- Ge (7.5e+18 carriers per cm³, n-type, Sb-doped, with Pb): Schottky barrier for electrons (measured) 0.63 eV
- GaAs (clean GaAs surface, with Pt): Schottky barrier for electrons (measured) 0.85 eV
- SiC (3C, n-type, with Au, 300 K): Schottky barrier for electrons (measured) 1.15 eV
- GaAs (n-type, HCl:H2O cleaned, contact annealed at 350 C, with Ti): Schottky barrier for electrons (measured) 0.82 eV
- Si (n-type; contact is a silicide of the listed metal, with Dy): Schottky barrier for electrons (measured) 0.37 eV
- GaAs (n-type, with Ni): Schottky barrier for electrons (measured) 0.91 eV
- PbO (with Ni, 300 K): Schottky barrier for electrons (measured) 0.96 eV
- SiC (P63mc, (0001) face, 4H, as deposited, with Au): Schottky barrier for electrons (measured) 1.73 eV
- SiC (P63mc, film, 3.1e+17 carriers per cm³, 4H, n-type epilayer on Si-face, Ti-Au contact, with Ti): Schottky barrier for electrons (measured) 1.08 eV
- SiC (P63mc, 4H, as-deposited contact, zero-bias apparent barrier, with Ir, 298 K): Schottky barrier for electrons (measured) 1.46 eV
- GaP (n-type, with Al, 300 K): Schottky barrier for electrons (measured) 1.07 eV
- GaAs (n-type, HCl:H2O cleaned, contact annealed at 350 C, with Cr): Schottky barrier for electrons (measured) 0.76 eV
- ZnS (vacuum-cleaved surface, with Ti, 298 K): Schottky barrier for electrons (measured) 1.1 eV
- AlAs (n-type, highest reported value, with Pt, 300 K): Schottky barrier for electrons (measured) 1 eV
- GaP (n-type, with Mg, 300 K): Schottky barrier for electrons (measured) 1.04 eV
- GaAs (typical value, clean interface, zero field, with Au, 300 K): Schottky barrier for electrons (measured) 1.02 eV
- ZnO (vacuum-cleaved surface, with Pd, 298 K): Schottky barrier for electrons (measured) 0.68 eV
- Si ((111) face, n-type, polycrystalline contact, with Zn): Schottky barrier for electrons (measured) 0.75 eV
- Si ((111) face, flat-band barrier, vacuum-cleaved surface, with Pb): Schottky barrier for electrons (measured) 0.72 eV
- In0.52(Al0.5Ga0.5)0.48As (film, with Al): Schottky barrier for electrons (measured) 0.54 eV
- SiC (P63mc, 6H, n-type, Si-face, with Mg): Schottky barrier for electrons (measured) 0.3 eV
- CdTe (n-type, air-exposed cleaved surface, approximate, with Au): Schottky barrier for electrons (measured) 0.9 eV
- GaN (with Ir): Schottky barrier for electrons (measured) 0.69 eV
- SrTiO3 ((001) face, 2.7e+20 carriers per cm³, n-type, 0.5 wt% Nb-doped, field-dependent permittivity included, with SrRuO3, 298 K): Schottky barrier for electrons (measured) 1.35 eV